{"formula": "YbMnO3 (at 20 MHz, 298 K)", "source": "experimental", "static permittivity": 20}
{"formula": "NH4H2PO4 (constant stress, along a)", "source": "experimental", "static permittivity": 56}
{"formula": "LiTaO3 (SAW substrate)", "source": "experimental", "static permittivity": 44}
{"formula": "LaAlO3 (77 K)", "source": "experimental", "static permittivity": 24.2}